Experimental results

formula & method & refractive index \\
\hline
K2Cu3O(SO4)3 (at 589 nm, middle principal value) & experiment & 1.594 \\
SiO2 (at 90909 nm, quartz, far infrared, at 110 cm-1, in the basal plane) & experiment & 2.132 \\
TiO2 (P42/mnm, at 1014 nm, rutile, fully oxidized, along c) & experiment & 2.746 \\
CdS (P63mc, at 1500 nm, wurtzite, along c) & experiment & 2.312 \\
CaZn2(PO4)2(H2O)2 (at 589 nm, parascholzite, greatest principal value) & experiment & 1.603 \\
Fe2(SO4)3(H2O)9 (at 589 nm, coquimbite, in the basal plane) & experiment & 1.539 \\
LiNbO3 (at 632.82 nm, congruently melting composition, in the basal plane, 293 K) & experiment & 2.2865 \\
KNbO3 (at 1064.2 nm, point group mm2, least principal value) & experiment & 2.1196 \\
SiC (R3m, at 589 nm, 15R, along c) & experiment & 2.6968 \\
(CaO)3(Fe2O3)(CaCO3)(H2O)12 (at 589 nm, along c) & experiment & 1.573 \\
K2Cu(SO4)2(H2O)6 (at 589 nm, greatest principal value, 298 K) & experiment & 1.5028 \\
SrCO3 (Pnma, at 589 nm, strontianite, middle principal value) & experiment & 1.665 \\
MgSO4(H2O)5 (at 589 nm, pentahydrite, greatest principal value) & experiment & 1.493 \\
HgS (at 623.9 nm, cinnabar, in the basal plane) & experiment & 2.862 \\
SiO2 (at 800 nm, quartz, along c) & experiment & 1.5472 \\
Na3AlF6 (at 589 nm, cryolite, middle principal value) & experiment & 1.34 \\
MgF2 (film, at 1550 nm) & experiment & 1.34 \\
GaAs (film, at 546.1 nm, (111) homoepitaxial film, 2 um, on GaAs) & experiment & 3.981 \\
InP (at 1060 nm, Fe-doped) & experiment & 3.29 \\
Zn3(PO4)2(H2O)4 (Pnma, at 589 nm, hopeite, middle principal value) & experiment & 1.582 \\
MnOOH (at 589 nm, manganite (γ), greatest principal value) & experiment & 2.53 \\
MgAsO3(OH)(H2O)7 (C2/c, at 589 nm, rösslerite, monoclinic, greatest principal value) & experiment & 1.51 \\
C0.73H0.27 (amorphous, film, hard a-C:H, hard diamondlike a-C:H, 27 at.% H) & experiment & 2.1 \\
CaSO4 (P6222, at 589 nm, γ (soluble anhydrite), hexagonal, may retain under 0.05 H2O, in the basal plane) & experiment & 1.505 \\